{"formula": "Ba(Sr0.5Os0.5)O3 (tetragonal perovskite)", "source": "experimental", "unit cell": "a = 8.43 Å, c = 8.72 Å"}
{"formula": "Ag2F (P-3m1, CdI2 type)", "source": "experimental", "unit cell": "a = 2.995 Å, c = 5.712 Å"}
{"formula": "ZrSiO4 (I41/amd, zircon)", "source": "experimental", "unit cell": "a = 6.612 Å, c = 5.994 Å"}
{"formula": "FeSbBiS4 (garavellite, natural mineral, Sb-rich relative to ideal formula)", "source": "experimental", "unit cell": "a = 11.439 Å, b = 14.093 Å, c = 3.754 Å"}
{"formula": "NbOCl2 (monoclinic)", "source": "experimental", "unit cell": "a = 12.79 Å, b = 3.93 Å, c = 6.7 Å"}
{"formula": "Ga1.24Y5Sb2.77 (orthorhombic)", "source": "experimental", "unit cell": "a = 7.963 Å, b = 15.175 Å, c = 7.979 Å"}
{"formula": "Ga0.51In0.49P (300 K)", "source": "experimental", "unit cell": "a = 5.653 Å"}
{"formula": "Mo2BC (orthorhombic, nominal composition)", "source": "experimental", "unit cell": "a = 3.086 Å, b = 17.35 Å, c = 3.047 Å"}
{"formula": "K7Na3Ca5(Si7AlO19)2F4Cl2 (delhayelite)", "source": "experimental", "unit cell": "a = 24.86 Å, b = 7.07 Å, c = 6.53 Å"}
{"formula": "Na2Ti4O9", "source": "experimental", "unit cell": "a = 23.108 Å, b = 2.939 Å, c = 10.653 Å"}
{"formula": "Nd0.5Sr0.5MnO3 (polycrystal, orthorhombic perovskite, Pbnm, 300 K)", "source": "experimental", "unit cell": "a = 5.47 Å, b = 5.475 Å, c = 7.656 Å"}
{"formula": "V9O17 (triclinic, 298 K)", "source": "experimental", "unit cell": "a = 5.418 Å, b = 7.009 Å, c = 45.213 Å"}
{"formula": "LaFeO3 (orthorhombic)", "source": "experimental", "unit cell": "a = 5.569 Å"}
{"formula": "Ca3Al2Si3O12 (Ia-3d, grossularite garnet)", "source": "experimental", "unit cell": "a = 11.82 Å"}
{"formula": "CsFe(SO4)2(H2O)12 (298 K)", "source": "experimental", "unit cell": "a = 12.43 Å"}
{"formula": "TiC0.59 (ordered Ti2C type, ordered by annealing; basic B1 subcell, not the trigonal superstructure cell)", "source": "experimental", "unit cell": "a = 4.324 Å"}
{"formula": "U (α, orthorhombic A20, 293 K)", "source": "experimental", "unit cell": "a = 2.858 Å, b = 5.877 Å, c = 4.955 Å"}
{"formula": "Nd3B2N4 (orthorhombic)", "source": "experimental", "unit cell": "b = 6.27 Å"}
{"formula": "NdVO4 (I41/amd, ZrSiO4 type)", "source": "experimental", "unit cell": "a = 7.31 Å, c = 6.42 Å"}
{"formula": "PbBr2", "source": "experimental", "unit cell": "a = 4.72 Å, b = 8.06 Å, c = 9.54 Å"}
{"formula": "Nd0.5Sr0.5MnO3 (orthorhombic perovskite)", "source": "experimental", "unit cell": "a = 5.431 Å, b = 7.625 Å, c = 5.477 Å"}
{"formula": "(PbS)1.12VS2 (monoclinic misfit layer, PbS sublattice)", "source": "experimental", "unit cell": "c = 23.939 Å"}
{"formula": "KFeF3 (Pm-3m, powder, cubic perovskite, 298 K)", "source": "experimental", "unit cell": "a = 4.12 Å"}
{"formula": "V0.97Re0.03O2 (P42/mnm, powder, rutile, 295 K)", "source": "experimental", "unit cell": "a = 4.561 Å, c = 2.849 Å"}
{"formula": "SrMo0.5Co0.5O3 (tetragonal perovskite, cell of 4 formula units)", "source": "experimental", "unit cell": "a = 5.581 Å, c = 7.94 Å"}
{"formula": "Ti (β, bcc, 1173 K)", "source": "experimental", "unit cell": "a = 3.3 Å"}
{"formula": "TiSi", "source": "experimental", "unit cell": "a = 6.537 Å"}
{"formula": "CeFe10V2 (I4/mmm, ThMn12 type)", "source": "experimental", "unit cell": "a = 8.502 Å, c = 4.754 Å"}
{"formula": "Cs7Fe7O2(AsO4)8", "source": "experimental", "unit cell": "a = 8.464 Å, b = 23.146 Å, c = 10.214 Å"}
{"formula": "Mg0.905Co0.095O (powder, 294 K)", "source": "experimental", "unit cell": "a = 4.216 Å"}
{"formula": "La0.9Bi0.1AlO3 (R-3c, powder, rhombohedral perovskite, molten-salt powder, about 50 nm particles, 298 K)", "source": "experimental", "unit cell": "a = 5.366 Å, c = 13.121 Å"}
{"formula": "Na2SrSnS4 (trigonal)", "source": "experimental", "unit cell": "a = 23.838 Å, c = 7.115 Å"}